Experiments find that Mg2Sn (indirect, 300 K) has a band gap of 0.23 eV. Experiment gives ZrSiO4 (approximate) a band gap of 6.5 eV. Experiments find that TiO2 (I41/amd, anatase, bulk, listed as optical band gap) has a band gap of 3.2 eV. Experiment gives Ga0.605In0.395P (film, direct, luminescence, 297 K) a band gap of 2.1 eV. Experiments find that AgBr (indirect, T up to about 10 K, 10 K) has a band gap of 2.68 eV. Experiment gives ZnSe (F-43m, zinc-blende, direct, optical absorption, 298 K) a band gap of 2.69 eV. Experiments find that In0.9Ga0.1As (film, approximate, Si-doped n-type absorption layer, 298 K) has a band gap of 0.43 eV. Experiments find that GaSb (direct, 0 K) has a band gap of 0.81 eV.